## Sm (rhombohedral, total resistivity, 291 K)
Experimental results
resistivity: 94 μΩ cm

## TiSi2 (film, cosputtered, sintered at 900 C)
Experimental results
resistivity: 25 μΩ cm

## Ca70Al30 (amorphous, metallic glass, approximate, low temperature (up to 25 K))
Experimental results
resistivity: 310 μΩ cm

## Pu (Fm-3m, δ, fcc, high-temperature phase, true measurement temperature unclear)
Experimental results
resistivity: 103 μΩ cm

## Pt (220 K)
Experimental results
resistivity: 7.91 μΩ cm

## Li (given as conductivity, 273 K)
Experimental results
resistivity: 8.55 μΩ cm

## Ni (473 K)
Experimental results
resistivity: 15.8 μΩ cm

## TaSi2 (bulk cast sputtering target)
Experimental results
resistivity: 46.1 μΩ cm

## Nb0.509C0.491 (ceramic, sintered powder, 300 K)
Experimental results
resistivity: 41.3 μΩ cm

## Au0.8Pt0.2 (single-phase solid solution)
Experimental results
resistivity: 30 μΩ cm

## Cu (ideally pure element, intrinsic part, 295 K)
Experimental results
resistivity: 1.7 μΩ cm

## Cu0.925Au0.075 (293 K)
Experimental results
resistivity: 5.28 μΩ cm

## Cu0.8045Zn0.1955 (300 K)
Experimental results
resistivity: 5.26 μΩ cm

## Tl2Ba2CuO6 (optimally doped, in the basal plane, 300 K)
Experimental results
resistivity: 450 μΩ cm

## UBe13 (ceramic, sintered, 300.75 K)
Experimental results
resistivity: 113 μΩ cm

## Au0.99Mg0.01 (disordered solid solution, probably at room temperature)
Experimental results
resistivity: 3.4 μΩ cm

## ZrC (Fm-3m, cubic, NaCl-type)
Experimental results
resistivity: 43 μΩ cm

## YBa2Cu3O7 (ab-plane, normal state, in the basal plane, 100 K)
Experimental results
resistivity: 35 μΩ cm

## Ag (electrolytic, 1023 K)
Experimental results
resistivity: 6.65 μΩ cm

## Zn (273 K)
Experimental results
resistivity: 5.479 μΩ cm

## Sb (rhombohedral)
Experimental results
resistivity: 41.3 μΩ cm

## Os (given as conductivity, 293 K)
Experimental results
resistivity: 9.497 μΩ cm

## Gd (298 K)
Experimental results
resistivity: 143 μΩ cm

## Hg (solid, 77 K)
Experimental results
resistivity: 5.8 μΩ cm